Laboratory data

composition & method & unit cell \\
\hline
YbFe4Sb12 (Im-3, filled skutterudite) & experiment & a = 9.158 Å \\
PdGa0.3As0.2 (hexagonal) & experiment & a = 6.72 Å, c = 3.4 Å \\
LaBe1.65Al2.35 (I4/mmm, BaAl4 type) & experiment & a = 4.2 Å, c = 10.71 Å \\
Cd3P2 (P42/nmc) & experiment & a = 8.763 Å, c = 12.3 Å \\